compound	cohesive energy (experimental) [kcal/mol]
Ni (Fm-3m, fcc, sublimation enthalpy at 298 K, 298 K)	98.28
Fe (at 0 K)	94
NaF (Fm-3m, rock-salt)	181.8
Cs (enthalpy of atomisation at 298 K, 298 K)	18.18